Measured properties

composition & method & shear modulus [GPa] \\
\hline
SiO2 (alpha cristobalite) & experiment & 37 \\